Reported measurements

| composition | thermal conductivity [W/(m K)], experimental |
|---|---|
| Nd2S3 (β, 373 K) | 1.7 |
| Cs (200 K) | 36.8 |
| TiB2 (approximate value) | 65 |
| Cu0.581Ni0.419 (293 K) | 22.679 |
| Ge2Sb2Te5 (film, crystalline) | 0.5 |
| KF (Fm-3m, rocksalt, 235 K) | 8.3 |
| Nd2S3 (β, approximate, 100 K) | 1.13 |
| Al (under normal conditions) | 237 |
| Pt (573 K) | 72.8 |
| Al2O3 (thermally grown oxide, 1400 K) | 5.8 |
| Ni0.5Mg0.5O (300 K) | 4.02 |
| AlN (hexagonal, 293 K) | 185 |
| AlN (ceramic, liquid-phase sintered) | 230 |
| SiO2 (amorphous, fused quartz, 300 K) | 1.38 |
| B4C (ceramic, 1773 K) | 13 |
| BaTiO3 (ceramic, 3.4% porosity, 750 K) | 2.2 |
| SiO2 (low cristobalite, 298 K) | 6.15 |
| Si (film, single-crystal SOI layer, 3 um thick, undoped, 300 K) | 133 |
| C (Fd-3m, diamond, high-purity crystal, 298 K) | 2000 |
| Au (338 K) | 296 |
| PbSe (4.2e+19 carriers per cm³, total, p-type, Na and Cl doped, grown with 4.5 NaCl per PbSe, 298 K) | 3 |
| RbCl (polycrystal, pressed at 8000 atm, 83 K) | 2.9 |
| BN (ceramic, hot-pressed, parallel to pressing direction, 373 K) | 17 |
| Sn24P19.3I8 (clathrate) | 1.5 |
| TiO2 (along c) | 11.7 |
| Au (293 K) | 308.19 |
| Al2O3 (ceramic) | 27 |
| Er (in the basal plane, 80 K) | 10 |
| La2Zr2O7 (pyrochlore) | 1.56 |
| SiC (ceramic) | 110 |
| In1.81Sn0.19O3 (film, bixbyite, 200 nm polycrystalline film, through thickness, sputtered in 1.0% O2, composition from target) | 5.3 |
| ZrSiO4 (I41/amd, ceramic, zircon, 0% porosity, 1073 K) | 4.18 |